Researchers measured SiC (R3m, 15R, acceptor, one of inequivalent lattice sites, for Ga) and found that its defect level above the valence band is 0.32 eV.
Researchers measured GaAs (single acceptor (0/-), for V) and found that its defect level above the valence band is 1.29 eV.
When GaAs (deep Cr level, hole emission activation energy, Cr-doped substrate, for Cr) is measured, the defect level above the valence band is 0.781 eV.
When CuInSe2 (film, optical threshold, Lucovsky fit, attributed to divacancy, for Se-Cu divacancy) is measured, the defect level above the valence band is 0.87 eV.
Researchers measured Si (dominant level in p-type, for Pt) and found that its defect level above the valence band is 0.42 eV.
Researchers measured GaP (single acceptor (0/-), for Fe) and found that its defect level above the valence band is 0.85 eV.
When Ge (double acceptor, -/2-, deduced from diffusion modelling, for vacancy) is measured, the defect level above the valence band is 0.14 eV.
When Ge (single acceptor level of E centre, enthalpy of ionisation, p-type, for Sb-vacancy pair) is measured, the defect level above the valence band is 0.309 eV.